Laboratory data

Cu (unreinforced matrix sample) | lab-measured | Vickers hardness 60 kgf/mm²
MgAl2O4 (ceramic, spinel, 2.5 kgf load, dense) | lab-measured | Vickers hardness 1200 kgf/mm²
Ti (polycrystal, HV10, commercial purity 99.9% (grade 1)) | lab-measured | Vickers hardness 137 kgf/mm²
Al2SiO4F2 (topaz, microhardness) | lab-measured | Vickers hardness 1500 kgf/mm²
TiN (Fm-3m, B1) | lab-measured | Vickers hardness 2100 kgf/mm²
TiC | lab-measured | Vickers hardness 2300 kgf/mm²
U (polycrystal, commercial purity, beta annealed and water quenched, 298 K) | lab-measured | Vickers hardness 220 kgf/mm²
Al2O3 (ceramic, HV1) | lab-measured | Vickers hardness 2300 kgf/mm²
CuAl (body-centered orthorhombic, microhardness) | lab-measured | Vickers hardness 905 kgf/mm²
MoB2 (ceramic, hexagonal) | lab-measured | Vickers hardness 1280 kgf/mm²
PuGa | lab-measured | Vickers hardness 265 kgf/mm²
Ir (0.5 mm wire annealed at 1000 C) | lab-measured | Vickers hardness 240 kgf/mm²
Ni3Al (HV0.01) | lab-measured | Vickers hardness 325 kgf/mm²
VC (microhardness, load-dependent, approximate guide value) | lab-measured | Vickers hardness 2800 kgf/mm²
Al2O3 (R-3c, corundum, approximate, rounded value) | lab-measured | Vickers hardness 2400 kgf/mm²
Mo (polycrystal, 99.95 wt% Mo, arc cast, hot worked, recrystallized at 1100 C) | lab-measured | Vickers hardness 200 kgf/mm²
KCl (literature value) | lab-measured | Vickers hardness 9.7 kgf/mm²
Al2O3 (R-3c, (001) face, sapphire) | lab-measured | Vickers hardness 1900 kgf/mm²
KH2PO4 (along a) | lab-measured | Vickers hardness 122 kgf/mm²
CuFeS2 (chalcopyrite, natural mineral, mean) | lab-measured | Vickers hardness 194 kgf/mm²
Ir (293 K) | lab-measured | Vickers hardness 200 kgf/mm²
CaLa2S4 (ceramic, hot-pressed at 1000 C, 99.6% dense) | lab-measured | Vickers hardness 621 kgf/mm²
AlN (hexagonal) | lab-measured | Vickers hardness 1200 kgf/mm²
PuNi2 (Fd-3m, Cu2Mg type) | lab-measured | Vickers hardness 580 kgf/mm²
Nb54V10Ti21Mo9Re6 (bcc) | lab-measured | Vickers hardness 382 kgf/mm²
Sn (surface, after 10 days) | lab-measured | Vickers hardness 10 kgf/mm²
Ni4B3 (o-Ni4B3, orthorhombic) | lab-measured | Vickers hardness 1480 kgf/mm²
Ni (film, electrodeposited, Watts bath pH 5.0, annealed 430 C 15 min) | lab-measured | Vickers hardness 68 kgf/mm²
Fe2O3 (maghemite, 100 g load, average, natural mineral) | lab-measured | Vickers hardness 412 kgf/mm²
Ta (annealed, approximate guide value) | lab-measured | Vickers hardness 100 kgf/mm²
TiC (load 0.05 kgf) | lab-measured | Vickers hardness 3200 kgf/mm²
SiB6 (orthorhombic, 0.1 kgf load) | lab-measured | Vickers hardness 2300 kgf/mm²